According to lab measurements, Fe (saturation flux density, 99.8% purity, 300 K) has a saturation magnetisation of 2.15 T.
According to lab measurements, Fe0.738Al0.090Si0.173 has a saturation magnetisation of 1 T.
In the laboratory, Mn2Ru0.52Ga (film, L2_1, sputtered film on MgO (001), 300 K) shows a saturation magnetisation of 0.0163 T.
In the laboratory, Fe (pure iron, saturation flux density, 298 K) shows a saturation magnetisation of 2.16 T.
In the laboratory, Co96Zr4 (amorphous, film, approximate) shows a saturation magnetisation of 1.6 T.
According to lab measurements, Ni (saturation value at 0 K) has a saturation magnetisation of 0.641 T.
According to lab measurements, NiMnSb (F-43m, C1_b half-Heusler) has a saturation magnetisation of 0.842 T.
In the laboratory, Ni0.790Fe0.187Mo0.023 (78.5% Ni, 3.8% Mo, furnace cooled) shows a saturation magnetisation of 0.85 T.